{"formula": "Bi3.5Sm0.5Ti3O12 (powder, orthorhombic)", "source": "experimental", "unit cell": "a = 5.4 Å, b = 5.42 Å, c = 32.8 Å"}
{"formula": "Al (fcc)", "source": "experimental", "unit cell": "a = 4.1 Å"}
{"formula": "(Lu0.097Y0.903)2SiO5 (Ce-doped, 298 K)", "source": "experimental", "unit cell": "a = 14.38 Å, b = 6.71 Å, c = 10.39 Å"}
{"formula": "Ni3P (I-4, schreibersite-type tetragonal, 298 K)", "source": "experimental", "unit cell": "a = 8.95 Å, c = 4.39 Å"}
{"formula": "Sb5O7I (P-6, 6HA (from 6MA1), high-temperature phase, above the transition)", "source": "experimental", "unit cell": "a = 6.77 Å, c = 38.51 Å"}
{"formula": "Co2C (Co2N type, orthorhombic)", "source": "experimental", "unit cell": "b = 4.45 Å"}
{"formula": "Cr2Er6S11 (orthorhombic)", "source": "experimental", "unit cell": "a = 12.47 Å, b = 34.16 Å, c = 3.75 Å"}
{"formula": "Mg2Ni (Ca (Mg2Ni type), hexagonal)", "source": "experimental", "unit cell": "a = 5.21 Å, c = 13.24 Å"}
{"formula": "UMo6S8 (R-3, rhombohedral, hexagonal axes)", "source": "experimental", "unit cell": "a = 9.05 Å, c = 11.32 Å"}
{"formula": "ThB4 (P4/mbm, ceramic, UB4 type, hot-pressed)", "source": "experimental", "unit cell": "a = 7.26 Å, c = 4.11 Å"}
{"formula": "Ag0.9Li0.1NbO3 (R3c, powder, R3c rhombohedral, 298 K)", "source": "experimental", "unit cell": "a = 5.52 Å, c = 13.79 Å"}
{"formula": "Pr3Pb0.1Ga1.6Se7 (hexagonal)", "source": "experimental", "unit cell": "a = 10.37 Å, c = 6.38 Å"}
{"formula": "VF4 (hexagonal)", "source": "experimental", "unit cell": "a = 5.38 Å, c = 5.16 Å"}
{"formula": "Fe3O4 (Fd-3m, powder, magnetite, phase within coal bottom ash)", "source": "experimental", "unit cell": "a = 8.4 Å"}
{"formula": "Rh2VSn (Fm-3m, Heusler L2_1, quenched two-phase sample)", "source": "experimental", "unit cell": "a = 6.19 Å"}
{"formula": "FeSb2O4 (P42/mbc, schafarzikite)", "source": "experimental", "unit cell": "a = 8.61 Å, c = 5.93 Å"}
{"formula": "YbCl2 (SrI2 type)", "source": "experimental", "unit cell": "a = 13.14 Å"}
{"formula": "CO2 (dry ice, cubic)", "source": "experimental", "unit cell": "a = 5.6 Å"}
{"formula": "TiO2 (I41/amd, anatase)", "source": "experimental", "unit cell": "a = 3.79 Å, c = 9.51 Å"}
{"formula": "Ba(Fe0.5Mo0.5)O3 ((NH4)3FeF6 type ordered perovskite)", "source": "experimental", "unit cell": "a = 8.08 Å"}
{"formula": "LaAlO3 (perovskite, melt-synthesized, hexagonal axes)", "source": "experimental", "unit cell": "a = 5.36 Å, c = 13.13 Å"}
{"formula": "ZnCl2 (P42/nmc, γ)", "source": "experimental", "unit cell": "a = 3.7 Å, c = 10.6 Å"}
{"formula": "Na3CaSO4Si3Al3O12 (hauynite)", "source": "experimental", "unit cell": "a = 9.1 Å"}
{"formula": "CoS2 (Pa-3, pyrite)", "source": "experimental", "unit cell": "a = 5.52 Å"}
{"formula": "MnEr4S7 (monoclinic, Y5S7 type)", "source": "experimental", "unit cell": "a = 12.58 Å, b = 3.77 Å, c = 11.39 Å"}
{"formula": "Li2Ca (P63/mmc, MgZn2 type (C14))", "source": "experimental", "unit cell": "a = 6.26 Å, c = 10.25 Å"}
{"formula": "ZnSeO3(H2O) (monoclinic)", "source": "experimental", "unit cell": "a = 4.78 Å, b = 13.19 Å, c = 5.7 Å"}
{"formula": "BiFeO3 (R3c, hexagonal axes, 298 K)", "source": "experimental", "unit cell": "c = 13.87 Å"}
{"formula": "CsC60 (Fm-3m, rock salt)", "source": "experimental", "unit cell": "a = 14.12 Å"}
{"formula": "Rh43Ga51.75Ge17.25 (defect silicide type)", "source": "experimental", "unit cell": "a = 5.77 Å"}
{"formula": "Cu2SiS3 (low-temperature phase, 298 K)", "source": "experimental", "unit cell": "a = 5.29 Å, c = 10.16 Å"}
{"formula": "Ga2S3 (β, defect wurtzite)", "source": "experimental", "unit cell": "a = 3.69 Å, c = 6.03 Å"}